Values from experiment

## SiO2 (P3221, quartz, thickness expansion mode)
Lab-measured results
piezoelectric coefficient d11: 2.3 pC/N

## La3Nb0.5Ga5.5O14 (langasite type, 298 K)
Lab-measured results
piezoelectric coefficient d11: 7.4 pC/N

## SiO2 (quartz, longitudinal compression along polar X axis, magnitude, along a)
Lab-measured results
piezoelectric coefficient d11: 2.11 pC/N

## Ca3TaGa3Si2O14 (langasite structure, ordered, 298 K)
Lab-measured results
piezoelectric coefficient d11: 4.6 pC/N

## La3Nb0.5Ga5.5O14 (P321, langasite type, 298 K)
Lab-measured results
piezoelectric coefficient d11: 7.4 pC/N

## SiO2 (quartz, X-cut, thickness mode, approximate)
Lab-measured results
piezoelectric coefficient d11: 2.3 pC/N

## SiO2 (quartz, longitudinal coefficient)
Lab-measured results
piezoelectric coefficient d11: 2.3 pC/N

## SiO2 (quartz, left-handed quartz, IRE sign convention)
Lab-measured results
piezoelectric coefficient d11: 2.31 pC/N

## SiO2 (quartz)
Lab-measured results
piezoelectric coefficient d11: 2.25 pC/N